Experimental results

CaF2 (Fm-3m, fluorite, to orthorhombic high-pressure phase) was studied experimentally, and its transition pressure equals 8.8 GPa.

As measured, Zr (α (hcp), to ω (hexagonal), irreversible) is found to have a transition pressure of 2.2 GPa.

As measured, KHSO4 (I, to IV, 473.7 K) is found to have a transition pressure of 0.195 GPa.

As measured, BiFeO3 (rhombohedral, to unspecified high-pressure phase, from gap change) is found to have a transition pressure of 3.4 GPa.

As measured, TiZr (α, to ω, onset of sluggish transition, 300 K) is found to have a transition pressure of 10 GPa.

As measured, Li (Im-3m, bcc, to fcc) is found to have a transition pressure of 7.5 GPa.

As measured, CsH (Fm-3m, rock-salt, to CsCl structure) is found to have a transition pressure of 0.8 GPa.

MgSO4(H2O)7 (P212121, epsomite, to unspecified high-pressure phase, approximate, 298 K) was studied experimentally, and its transition pressure equals 5.1 GPa.

As measured, YH3 (hexagonal (hcp metal sublattice), to fcc metal sublattice) is found to have a transition pressure of 7.7 GPa.

HfMo2O8 (cubic, to high-pressure phase) was studied experimentally, and its transition pressure equals 0.7 GPa.

As measured, KCl (195 K) is found to have a transition pressure of 2.0192 GPa.

As measured, HgSe (cinnabar, to NaCl structure, on pressure increase, 298 K) is found to have a transition pressure of 15 GPa.

GaSb (pseudo-hexagonal, to tentative disordered orthorhombic structure, on uploading) was studied experimentally, and its transition pressure equals 61 GPa.

SrF2 (Fm-3m, fluorite, to PbCl2 type) was studied experimentally, and its transition pressure equals 6 GPa.

As measured, HgBr2 (between modifications I and II, 323 K) is found to have a transition pressure of 0.1667 GPa.

Cs2Au2I6 (first-order, mixed-valence Au(I)/Au(III) phase to single-valence Au(II) phase; approximate, 300 K) was studied experimentally, and its transition pressure equals 5.5 GPa.